Measured properties

Experiment gives Mn1.1Fe0.9P0.47As0.53 (approximate) a Curie temperature of 292 K.

Experiments find that Fe2O3 (ε) has a Curie temperature of 483 K.

Experiments find that Co1.8Zn0.2TiO4 (Fd-3m, ceramic, spinel) has a Curie temperature of 48 K.

Experiments find that Y3Fe4.6Mn0.4O11.6F0.4 (Ia-3d, garnet, ferrimagnetic Néel temperature) has a Curie temperature of 505 K.

Experiments find that Fe1.5Ni1.5P has a Curie temperature of 320 K.

Experiment gives Ni54Fe19Ga27 (coincides with martensitic transition) a Curie temperature of 296 K.

Experiment gives La0.7Sr0.3MnO3 (film, extrapolated from M(T), epitaxial on SrTiO3(001)) a Curie temperature of 360 K.

Experiments find that MnP (orthorhombic) has a Curie temperature of 291 K.